[measured] Mn3GaN0.98 (perovskite, on heating, first-order transition): Néel temperature = 305 K
[measured] EuFeO3 (distorted perovskite): Néel temperature = 662 K
[measured] PbFe0.667W0.333O3 (perovskite): Néel temperature = 350 K
[measured] (Fe0.59Rh0.41)2O3 (R-3c, corundum): Néel temperature = 628 K